Measured properties

By experiment, one obtains for BPO4 (at 589 nm) a birefringence of 0.0056. By experiment, one obtains for KMgCl3(H2O)6 (at 589 nm, carnallite) a birefringence of 0.027. Measurements on BaTiO3 (at 450 nm) yield a birefringence of 0.097. Measurements on SiO2 (α-quartz (high, hexagonal), 853 K) yield a birefringence of 0.0076. Measurements on KAl3(SO4)2(OH)6 (at 589 nm, alunite, uniaxial positive) yield a birefringence of 0.02. Measurements on CaSO4(H2O)2 (at 350 nm, gypsum, gamma minus alpha, 290 K) yield a birefringence of 0.0097. Measurements on Al2O3 (R-3c, at 200 nm, sapphire) yield a birefringence of 0.0117. Measurements on NaBeSi3O7(OH) (at 589 nm, eudidymite) yield a birefringence of 0.006. Measurements on Al2O3 (corundum, colourless sapphire) yield a birefringence of 0.008. Measurements on NaAlSi3O8 (albite, visible) yield a birefringence of 0.008. By experiment, one obtains for KAlSi3O8 (P-1, at 589 nm, microcline, amazonite variety) a birefringence of 0.008. Measurements on Al16(PO4)8(SO4)3(OH)18(H2O)10 (polycrystal, at 589 nm, kribergite, approximate value, approximate formula) yield a birefringence of 0.002.